{"formula": "C (at 589 nm, coordination 4)", "source": "experimental", "refractive index": 2.42}
{"formula": "Na3PO4 (at 589 nm, greatest principal value)", "source": "experimental", "refractive index": 1.508}
{"formula": "CaMg0.52Fe0.48(CO3)2 (R-3, at 589 nm, ankerite, in the basal plane)", "source": "experimental", "refractive index": 1.728}
{"formula": "Al2O3 (at 3800 nm, sapphire)", "source": "experimental", "refractive index": 1.684}